Experimental results

Measurements on Na (293 K) yield a Grüneisen parameter of 1.25. Measurements on SiO2 (α-quartz, 293 K) yield a Grüneisen parameter of 0.67. Measurements on LiF (Fm-3m, rock-salt, thermodynamic, from thermal expansion, compressibility and specific heat) yield a Grüneisen parameter of 1.64. By experiment, one obtains for Au (Fm-3m, fcc) a Grüneisen parameter of 3.03. By experiment, one obtains for MgO a Grüneisen parameter of 1.54. Measurements on TmSb (crystal-field Schottky contribution, below 10 K, not lattice value) yield a Grüneisen parameter of -1.4. Measurements on CaF2 (Fm-3m, fluorite, 298 K) yield a Grüneisen parameter of 1.825. By experiment, one obtains for RbI (Fm-3m, rock salt, 300 K) a Grüneisen parameter of 1.447. By experiment, one obtains for Mg2SiO4 (α (olivine), mean over range, from heat capacity, expansion, volume and bulk modulus, 350 to 700 K) a Grüneisen parameter of 1.2. By experiment, one obtains for Pu (α) a Grüneisen parameter of 2.64. Measurements on Ti (P63/mmc, hcp, 293 K) yield a Grüneisen parameter of 1.2. By experiment, one obtains for Cs a Grüneisen parameter of 1.62. Measurements on Ti (zero-pressure value) yield a Grüneisen parameter of 1.09. By experiment, one obtains for NaAlSi2O6 (approximate composition) a Grüneisen parameter of 1.06. Measurements on Na (heat capacity taken from Debye model, 298 K) yield a Grüneisen parameter of 1.49. By experiment, one obtains for Ti a Grüneisen parameter of 1.18. By experiment, one obtains for ReO3 (cubic, from measured expansion, bulk modulus and heat capacity, 293 K) a Grüneisen parameter of 0.289. Measurements on RbCl (Fm-3m, NaCl structure, high-temperature limit) yield a Grüneisen parameter of 1.48. By experiment, one obtains for H2 (hcp, para-hydrogen, 0.9 to 5 K) a Grüneisen parameter of 2. Measurements on Al2O3 (R-3c, α-Al2O3 (trigonal), from Hill average bulk modulus, 300 K) yield a Grüneisen parameter of 1.274. By experiment, one obtains for Bi (trigonal, 298 K) a Grüneisen parameter of 1.14. By experiment, one obtains for Sb a Grüneisen parameter of 0.6. By experiment, one obtains for Fe3Al2Si3O12 (garnet, 298 K) a Grüneisen parameter of 1.06. By experiment, one obtains for Ca a Grüneisen parameter of 1.16.